Measurements on Ag (enthalpy of atomization at 300 K, 300 K) yield a cohesive energy of 68 kcal/mol.

By experiment, one obtains for Zn (P63/mmc, hcp, heat of atomization at 25 C, 298 K) a cohesive energy of 31.19 kcal/mol.

Measurements on Be (P63/mmc, hcp, enthalpy of atomization at 298 K, 298 K) yield a cohesive energy of 78.2 kcal/mol.

Measurements on Ti (heat of sublimation to atoms at 25 C, 298 K) yield a cohesive energy of 112.6 kcal/mol.

By experiment, one obtains for In (enthalpy of atomisation at 298 K, 298 K) a cohesive energy of 58 kcal/mol.

By experiment, one obtains for Al (heat of sublimation at the melting point) a cohesive energy of 75.3 kcal/mol.

By experiment, one obtains for Al (enthalpy of formation of the gas at 0 K, 0 K) a cohesive energy of 77.44 kcal/mol.

Measurements on Li (heat of sublimation to atoms at 25 C, 298 K) yield a cohesive energy of 38.6 kcal/mol.

Measurements on B (sublimation enthalpy at 0 K, average of reported values, 0 K) yield a cohesive energy of 134 kcal/mol.

Measurements on Fe (sublimation enthalpy at 298 K, 298 K) yield a cohesive energy of 99.8 kcal/mol.

By experiment, one obtains for K (sublimation to monatomic vapour, 298 K) a cohesive energy of 19.8 kcal/mol.

By experiment, one obtains for Be (enthalpy of atomisation at 298 K, 298 K) a cohesive energy of 77.5 kcal/mol.

By experiment, one obtains for Pr (enthalpy of vaporization of the solid at 298 K, 298 K) a cohesive energy of 85 kcal/mol.

By experiment, one obtains for Nb (enthalpy of formation of gaseous atoms, 298 K) a cohesive energy of 185 kcal/mol.

By experiment, one obtains for Ce (fcc, heat of sublimation at 25 C, 298 K) a cohesive energy of 101 kcal/mol.

By experiment, one obtains for BeO (experimental atomization energy per formula unit) a cohesive energy of 281 kcal/mol.